Measurements on V (heat of sublimation) yield a cohesive energy of 516 kJ/mol.
By experiment, one obtains for Ru a cohesive energy of 653 kJ/mol.
By experiment, one obtains for W (heat of sublimation at 25 C, 298 K) a cohesive energy of 847.8 kJ/mol.
Measurements on CuTe yield a cohesive energy of 578 kJ/mol.
By experiment, one obtains for Cr (enthalpy of atomization at 298 K, 298 K) a cohesive energy of 397 kJ/mol.
By experiment, one obtains for As (0 K) a cohesive energy of 285.3 kJ/mol.
Measurements on As (atomization enthalpy at 298 K, not 0 K, 298 K) yield a cohesive energy of 302.5 kJ/mol.
By experiment, one obtains for As (enthalpy of atomization at 298 K, from standard state, 298 K) a cohesive energy of 302.5 kJ/mol.
By experiment, one obtains for Co a cohesive energy of 427.2 kJ/mol.
By experiment, one obtains for Nb (bcc, atomisation enthalpy at 298 K, 298 K) a cohesive energy of 742.7 kJ/mol.
By experiment, one obtains for Rb (enthalpy of atomization at 298 K, from standard state, 298 K) a cohesive energy of 82 kJ/mol.
Measurements on Hg2Cl2 (enthalpy of atomisation at 298 K, 298 K) yield a cohesive energy of 631.21 kJ/mol.
By experiment, one obtains for Pb (ccp, standard enthalpy of atomisation, 298 K) a cohesive energy of 195 kJ/mol.
By experiment, one obtains for MnSe (α, 298 K) a cohesive energy of 697.5 kJ/mol.
Measurements on Ir (fcc) yield a cohesive energy of 670 kJ/mol.
Measurements on S (standard enthalpy of atomization, 298 K) yield a cohesive energy of 278.8 kJ/mol.